Laboratory data

As measured, Sr3Ga3N5 (triclinic, calculated from X-ray cell) is found to have a density of 5.322 g/cm³.